Measured properties

| composition | resistivity [μΩ cm], lab-measured |
|---|---|
| Tl (273 K) | 15 |
| Sn (electrical conductivity) | 11 |
| Tb (P63/mmc, hcp, along c, 300 K) | 91 |
| C (P63/mmc, hexagonal graphite, along a) | 45 |